composition, source, thermal conductivity [W/(cm K)]
"Ge (Fd-3m, diamond, 300 K)", experimental, 0.58
"Mg (purity at least 99.9%, 70 K)", experimental, 2.23